Experimental results

In the laboratory, W (effective work function) shows a work function of 4.52 eV.